By experiment, one obtains for K2V3F11 (incongruent) a melting point of 860 °C.
Measurements on MoF6 yield a melting point of 18 °C.
By experiment, one obtains for CsNO3(HNO3) a melting point of 104 °C.
Measurements on Co0.51Al0.49 (Pm-3m, B2) yield a melting point of 1640 °C.
By experiment, one obtains for Mn2P (hexagonal) a melting point of 1330 °C.
Measurements on PuC (incongruent, peritectic to liquid and Pu2C3, substoichiometric in carbon) yield a melting point of 1650 °C.
By experiment, one obtains for Se2I2 a melting point of 70 °C.
Measurements on CdI2 (CdI2 type) yield a melting point of 387 °C.
By experiment, one obtains for Re a melting point of 3180 °C.
By experiment, one obtains for As2O5 a melting point of 730 °C.
By experiment, one obtains for V2O5 a melting point of 690 °C.
By experiment, one obtains for ZrC (Fm-3m, NaCl type (B1)) a melting point of 3530 °C.
Measurements on U6Ni (incongruent, peritectic) yield a melting point of 790 °C.
Measurements on Cd3As2 yield a melting point of 696 °C.
By experiment, one obtains for FeO (cubic) a melting point of 1380 °C.
By experiment, one obtains for CS2 a melting point of -111 °C.
By experiment, one obtains for NbO a melting point of 1940 °C.
By experiment, one obtains for ZrSi2 a melting point of 1600 °C.
Measurements on Fe (chemically pure) yield a melting point of 1530 °C.
Measurements on TlY2Cl7 (5% Ce-doped) yield a melting point of 550 °C.
By experiment, one obtains for Fe2Ta a melting point of 1780 °C.
By experiment, one obtains for Ag (native silver, cubic) a melting point of 961 °C.
Measurements on FeS yield a melting point of 1180 °C.
Measurements on MoOCl3 yield a melting point of 295 °C.